In the laboratory, Er (hexagonal, 298 K) shows an elastic constant C11 of 86.34 GPa.